[measured] LiNbO3 (r13): Pockels coefficient = 9.6 pm/V
[measured] CsH2AsO4 (at 550 nm, r41, unclamped): Pockels coefficient = 15 pm/V
[measured] CdS (P63mc, at 630 nm, wurtzite, r13, clamped, magnitude, sign opposite to r33): Pockels coefficient = 1.1 pm/V
[measured] LiNbO3 (at 632.8 nm, r22, unclamped, stoichiometric, 298 K): Pockels coefficient = 6.8 pm/V
[measured] CdTe (F-43m, at 1060 nm, zincblende, r41, unclamped): Pockels coefficient = 4.5 pm/V
[measured] CdTe (F-43m, zincblende, r41): Pockels coefficient = 6.8 pm/V
[measured] Li2B4O7 (r33): Pockels coefficient = 2.5 pm/V
[measured] KNbO3 (r42, low frequency): Pockels coefficient = 380 pm/V
[measured] Bi12TiO20 (at 510 nm, r41, unclamped): Pockels coefficient = 5.2 pm/V
[measured] RbH2PO4 (at 633 nm, r63): Pockels coefficient = -12 pm/V
[measured] LiNbO3 (at 633 nm, 3m, r22, clamped): Pockels coefficient = 3.4 pm/V
[measured] GaAs (at 10600 nm, cubic (-43m), r41): Pockels coefficient = 1.5 pm/V
[measured] LiNbO3 (at 633 nm, r22, clamped, absolute value, congruent, 0.625 mol% ZrO2, 298 K): Pockels coefficient = 3.5 pm/V
[measured] RbTiOPO4 (r51, unclamped): Pockels coefficient = -7.6 pm/V
[measured] Ba2NaNb5O15 (at 633 nm, orthorhombic, r33, unclamped, 298 K): Pockels coefficient = 48 pm/V
[measured] CdTe (at 10600 nm, r41, unclamped, magnitude only): Pockels coefficient = 6.8 pm/V
[measured] ZnTe (at 10600 nm): Pockels coefficient = 4 pm/V
[measured] Ba0.5Sr0.5Nb2O6 (at 632.8 nm, effective (ne/no)^3 r33 - r13, at 100 MHz): Pockels coefficient = 90 pm/V
[measured] KH2PO4 (at 546 nm, r63, unclamped): Pockels coefficient = 10 pm/V
[measured] NH4H2PO4 (tetragonal (-42m), r41): Pockels coefficient = 24 pm/V
[measured] LiNbO3 (R3c, r13, unclamped, corrected for piezoelectric strain): Pockels coefficient = 11 pm/V
[measured] LiNbO3 (R3c, effective rc = (ne/no)^3 r33 - r13, unclamped): Pockels coefficient = 17 pm/V
[measured] KH2PO4 (at 633 nm, r63, clamped): Pockels coefficient = 8.2 pm/V
[measured] HIO3 (at 632.8 nm, α, r52, unclamped, low frequency, 298 K): Pockels coefficient = 7 pm/V